compound, source, unit cell
"TiO2 (I41/amd, film, anatase, doped with 0.75 at.% Sm (nominal), sprayed on glass)", measured, "a = 3.796 Å, c = 9.539 Å"